Experiment gives Ge (Fd-3m, diamond, 298 K) a linear thermal expansion coefficient of 5.722 10⁻⁶/K.
Experiment gives Cs2CuCl3Br (powder, along a, 275 K) a linear thermal expansion coefficient of 11.9 10⁻⁶/K.
Experiment gives Ir0.753Pt0.247 (polycrystal, 1473 K) a linear thermal expansion coefficient of 8.29 10⁻⁶/K.
Experiment gives Mg a linear thermal expansion coefficient of 24.2 10⁻⁶/K.
Experiments find that Pr0.7Sr0.3Co0.2Fe0.4Al0.4O3 (ceramic, cubic perovskite, in air, oxygen content 3-delta, 373 to 973 K) has a linear thermal expansion coefficient of 16.3 10⁻⁶/K.
Experiment gives Al2SiO4F2 (topaz, along c, 298 K) a linear thermal expansion coefficient of 5.55 10⁻⁶/K.
Experiment gives Al2O3 (R-3c, ruby, ruby, 0.05 wt% Cr, 293 to 323 K) a linear thermal expansion coefficient of 5.8 10⁻⁶/K.
Experiment gives Ce5Si3 (723 to 1173 K) a linear thermal expansion coefficient of 16 10⁻⁶/K.
Experiments find that Te (P3121, γ-Se type) has a linear thermal expansion coefficient of 18.2 10⁻⁶/K.
Experiments find that BaPrCo1.9Sc0.1O6 (double perovskite, oxygen-deficient (O6-delta), high-temperature range, may include chemical expansion, 573 to 1273 K) has a linear thermal expansion coefficient of 26 10⁻⁶/K.
Experiments find that Pu (α, 293 to 373 K) has a linear thermal expansion coefficient of 54 10⁻⁶/K.
Experiment gives LiNbO3 (mean value, in the basal plane, 297 to 1073 K) a linear thermal expansion coefficient of 16.7 10⁻⁶/K.
Experiment gives Ti (373 to 673 K) a linear thermal expansion coefficient of 9.7 10⁻⁶/K.
Experiment gives Al2O3 (ceramic, 99.5% purity, dense, 473 to 673 K) a linear thermal expansion coefficient of 7.8 10⁻⁶/K.
Experiment gives BaZr0.2Ce0.6Y0.2O3 (perovskite, oxygen-deficient (O3-delta), in air, 873 to 1173 K) a linear thermal expansion coefficient of 11.3 10⁻⁶/K.
Experiments find that Rh (mean coefficient) has a linear thermal expansion coefficient of 8.3 10⁻⁶/K.
Experiment gives NiO (473 to 1273 K) a linear thermal expansion coefficient of 14.2 10⁻⁶/K.
Experiment gives BaZr0.6Ce0.2Y0.2O3 (perovskite, oxygen-deficient (O3-delta), in air, 873 to 1173 K) a linear thermal expansion coefficient of 9.1 10⁻⁶/K.
Experiments find that SiO2 (tridymite, well-ordered tridymite S, untreated, mean over axes, 473 to 573 K) has a linear thermal expansion coefficient of 39 10⁻⁶/K.
Experiment gives Al2SiO4F2 (topaz, third principal axis) a linear thermal expansion coefficient of 4.1 10⁻⁶/K.
Experiment gives Si3N4 (nominal average) a linear thermal expansion coefficient of 3.2 10⁻⁶/K.
Experiment gives (ZrO2)0.86(MgO)0.14 (Fm-3m, polycrystal, cubic, 298 to 1373 K) a linear thermal expansion coefficient of 11.2 10⁻⁶/K.
Experiments find that Ca(OH)2 (portlandite, along c, 273 to 373 K) has a linear thermal expansion coefficient of 33 10⁻⁶/K.
Experiment gives AlN (ceramic, hot-pressed, 298 to 1273 K) a linear thermal expansion coefficient of 5.54 10⁻⁶/K.
Experiments find that La0.6Sr0.4Co0.2Fe0.8O3 (perovskite, 973 K) has a linear thermal expansion coefficient of 13.8 10⁻⁶/K.
Experiment gives BeO (P63mc, ceramic, wurtzite, guideline value, technical ceramic, 293 to 1273 K) a linear thermal expansion coefficient of 8.9 10⁻⁶/K.
Experiments find that SiC (ceramic, α, ceramic of density 3.14 g/cm3, 293 K) has a linear thermal expansion coefficient of 2.5 10⁻⁶/K.
Experiment gives Al2O3 (R-3c, sapphire, along a, 1073 K) a linear thermal expansion coefficient of 7.5 10⁻⁶/K.
Experiments find that BN (hexagonal, CVD material, along c, 293 K) has a linear thermal expansion coefficient of 40.5 10⁻⁶/K.
Experiment gives Fe2B (along c, 293 to 1073 K) a linear thermal expansion coefficient of 8.9 10⁻⁶/K.
Experiments find that SiC (hexagonal, 300 K) has a linear thermal expansion coefficient of 2.9 10⁻⁶/K.
Experiment gives Ni2P (300 to 1073 K) a linear thermal expansion coefficient of 15.05 10⁻⁶/K.